Values from experiment

Experiment gives CsCuBr3 (orthorhombic) a unit cell of a = 12.776 Å, b = 7.666 Å, c = 12.653 Å.
Experiment gives FeSnF6(H2O)6 (R-3) a unit cell of a = 9.826 Å, c = 10.106 Å.
Experiments find that Bi2Sr2CaCu2O8 (2212, average subcell, incommensurately modulated) has a unit cell of a = 5.41 Å, b = 5.43 Å.
Experiments find that YbIn2Te4 (hexagonal) has a unit cell of a = 13.2 Å, c = 6.17 Å.
Experiment gives V5Ge3 (I4/mcm, W5Si3 type) a unit cell of a = 9.55 Å, c = 4.83 Å.
Experiment gives Al(OH)SO4(H2O)5 (rostite) a unit cell of a = 11.175 Å, b = 13.043 Å, c = 10.878 Å.
Experiment gives La (hexagonal) a unit cell of a = 3.77 Å, c = 12.17 Å.
Experiment gives ErS (cubic) a unit cell of a = 5.424 Å.
Experiments find that NiSeO4(H2O) (powder, A2/a setting, 298 K) has a unit cell of a = 7.534 Å, b = 7.951 Å, c = 6.975 Å.
Experiment gives CoSbS (marcasite type, ordered, mineral costibite, 298 K) a unit cell of b = 5.838 Å.
Experiment gives TlBa2Ca4Cu5O13 (tetragonal) a unit cell of c = 22.3 Å.
Experiment gives Ti (Im-3m, bcc, high-temperature phase, above 882 C) a unit cell of a = 3.32 Å.